{"formula": "BaBi4Ti4O15 (orthorhombic)", "source": "measured", "ferroelectric Curie temperature [K]": 668}
{"formula": "Pb3Fe2WO9 (ceramic)", "source": "measured", "ferroelectric Curie temperature [K]": 178}
{"formula": "RbH2PO4", "source": "measured", "ferroelectric Curie temperature [K]": 147}
{"formula": "Mg3B7O13Cl (boracite, -43m to mm2 transition, first order)", "source": "measured", "ferroelectric Curie temperature [K]": 538}
{"formula": "BaTiO3 (cubic to tetragonal transition)", "source": "measured", "ferroelectric Curie temperature [K]": 415}
{"formula": "BaTiO3 (tetragonal to paraelectric cubic)", "source": "measured", "ferroelectric Curie temperature [K]": 395}
{"formula": "HCl (solid)", "source": "measured", "ferroelectric Curie temperature [K]": 98}
{"formula": "Rb2ZnCl4 (improper, incommensurate to commensurate lock-in transition)", "source": "measured", "ferroelectric Curie temperature [K]": 192}
{"formula": "Nd0.55Y0.45MnO3 (approximate, onset of cycloidal spin order)", "source": "measured", "ferroelectric Curie temperature [K]": 24}
{"formula": "BaTiO3 (perovskite)", "source": "measured", "ferroelectric Curie temperature [K]": 395}
{"formula": "Sr0.56Ba0.44MnO3 (P4mm, tetragonal perovskite, approximate, quoted for x = 0.44 and 0.45 together)", "source": "measured", "ferroelectric Curie temperature [K]": 350}
{"formula": "Sr0.5Ba0.5Nb2O6", "source": "measured", "ferroelectric Curie temperature [K]": 388}
{"formula": "Ni3B7O13I (boracite, improper ferroelectric, cubic to orthorhombic on cooling)", "source": "measured", "ferroelectric Curie temperature [K]": 64}
{"formula": "PbFe0.5Nb0.5O3 (ceramic, perovskite, modified with 1 wt% Li2CO3, on cooling)", "source": "measured", "ferroelectric Curie temperature [K]": 369}
{"formula": "Ge0.94Sn0.06Te (rhombohedral to cubic NaCl transition, approximate)", "source": "measured", "ferroelectric Curie temperature [K]": 620}
{"formula": "LiNbO3 (stoichiometric composition)", "source": "measured", "ferroelectric Curie temperature [K]": 1466}
{"formula": "BaTiO3 (cubic to tetragonal, first order)", "source": "measured", "ferroelectric Curie temperature [K]": 393}
{"formula": "BaTiO3 (ceramic, perovskite, at 1 MHz, over 90% dense)", "source": "measured", "ferroelectric Curie temperature [K]": 393}
{"formula": "Sr0.6Ba0.4Nb2O6", "source": "measured", "ferroelectric Curie temperature [K]": 351}